Reported measurements

Li (295 K) by measurement -> Debye temperature 360 K
Cr (from specific heat at T near half the Debye temperature, calorimetric) by measurement -> Debye temperature 430 K
Ag by measurement -> Debye temperature 230 K
LiCl (Fm-3m, NaCl structure, from Debye-Waller factors, diffraction, 298 K) by measurement -> Debye temperature 352 K